Some typical values of the band-gap energy are 0.36 eV for InAs, 0 eV for Rb₂Cr₃As₃, 1.15 eV for ZnGeAs₂ and 1.2 eV for RuAsS.